Reported measurements

[experimental] La0.4Gd0.6TiO3 (powder, orthorhombic Pbnm, 298 K): unit cell = a = 5.5 Å, b = 5.66 Å, c = 7.79 Å
[experimental] SrSe (Fm-3m, NaCl type): unit cell = a = 6.24 Å
[experimental] CeSCl (powder, orthorhombic, α-CeSI type): unit cell = a = 7 Å, b = 13.46 Å, c = 6.76 Å
[experimental] PdTe (P63/mmc, NiAs type, 298 K): unit cell = a = 4.15 Å, c = 5.67 Å
[experimental] SiC (β, fcc): unit cell = a = 4.36 Å
[experimental] CeSi (FeB type): unit cell = a = 8.3 Å, b = 3.96 Å, c = 5.96 Å
[experimental] SbSI (orthorhombic, paraelectric, Pnam setting): unit cell = a = 8.52 Å, b = 10.13 Å, c = 4.09 Å
[experimental] YbTaS3 (YbTaS3 type, monoclinic): unit cell = a = 5.6 Å, b = 14.2 Å, c = 11.8 Å
[experimental] U (β (tetragonal), 993 K): unit cell = a = 10.76 Å, c = 5.65 Å
[experimental] Rb8Hg4(Se2)2(PSe4)4 (tetragonal): unit cell = a = 17.65 Å, c = 7.23 Å
[experimental] LiCuVO4: unit cell = a = 5.66 Å, b = 5.81 Å, c = 8.76 Å
[experimental] Fe (Im-3m, polycrystal, bcc, high-purity vacuum-melted iron, 298 K): unit cell = a = 2.87 Å
[experimental] CuAlSnS4 (β, orthorhombic): unit cell = a = 7.11 Å, b = 7.45 Å, c = 10.14 Å
[experimental] HgGaInS4 (hexagonal): unit cell = a = 3.9 Å, c = 31.4 Å
[experimental] ZnSiP2: unit cell = a = 5.4 Å
[experimental] Al11Ce3 (orthorhombic): unit cell = a = 4.39 Å, b = 13.02 Å, c = 10.09 Å